[measured] V3Si (film, 78 nm thick film): superconducting temperature = 15.7 K
[measured] La1.85Sr0.15Cu0.975Zn0.025O4 (onset, oxygen content 4-y): superconducting temperature = 17 K
[measured] NbC (Fm-3m, rocksalt): superconducting temperature = 10.95 K
[measured] Ba2YCu4O8 (Cmmm, film, approximate): superconducting temperature = 80 K
[measured] YBa2Cu3O6.37: superconducting temperature = 20 K
[measured] Nb0.48Zr0.52 (homogenized by two zone-melting passes): superconducting temperature = 9.19 K
[measured] UBe13 (cubic): superconducting temperature = 0.85 K
[measured] Nb3Si (amorphous): superconducting temperature = 3.8 K
[measured] YBa0.6Sr1.4Cu3O7 (approximate Sr solubility limit, oxygen slightly below 7): superconducting temperature = 80 K
[measured] Ba0.6K0.4Fe2As2 (optimal hole doping): superconducting temperature = 38 K
[measured] Bi2Sr2Ca0.9Y0.1Cu2O8.23: superconducting temperature = 90 K
[measured] Nb0.2777Ti0.636Mo0.088 (bcc, quenched from 1100 C): superconducting temperature = 6.8 K
[measured] U0.994Th0.006Be13 (polycrystal): superconducting temperature = 0.71 K
[measured] YC2 (I4/mmm, CaC2 type, onset, heat-treated stoichiometric sample): superconducting temperature = 4.02 K
[measured] HgBa2Ca2Cu3O9 (Hg-1223, highest reported, optimized doping, nominal oxygen content): superconducting temperature = 135 K
[measured] KC8Hg: superconducting temperature = 1.93 K
[measured] La1.8Sr0.2CuO4 (tetragonal, midpoint, annealed in air, oxygen content nominal (4-y)): superconducting temperature = 36 K
[measured] HgBa2Ca4Cu5O12 (polycrystal, Hg-1245, Hg-deficient, about 0.35 nominal): superconducting temperature = 109 K
[measured] LaRu4P12 (Im-3, filled skutterudite, high-pressure synthesis): superconducting temperature = 7.2 K
[measured] La (α, close-packed hexagonal): superconducting temperature = 5.1 K
[measured] NbN (cubic): superconducting temperature = 17.3 K
[measured] OsW3: superconducting temperature = 3 K
[measured] Hg3Mg5 (hP16 (Mn5Si3 type)): superconducting temperature = 0.48 K
[measured] U (ambient pressure): superconducting temperature = 0.1 K
[measured] WC (Fm-3m, B1 (NaCl), maximum reported, may be off-stoichiometric): superconducting temperature = 10 K
[measured] MgB2 (P6/mmm, film, 500 nm pulsed-laser-deposited film on (111) SrTiO3, annealed with Mg at 850 C): superconducting temperature = 36 K
[measured] Nb0.50Zr0.45Hf0.05 (bcc β solid solution, cold-worked wire, nominal composition): superconducting temperature = 10 K
[measured] YBa2Cu3O6.85: superconducting temperature = 92 K
[measured] IrSiTh (tI12 (LaPtSi)): superconducting temperature = 6.5 K
[measured] HoNi2B2C (approximate): superconducting temperature = 8.5 K
[measured] Hg (R-3m, α, A10): superconducting temperature = 4.154 K
[measured] Ba0.6K0.4Fe2As2 (optimal doping, x approximately 0.4): superconducting temperature = 38 K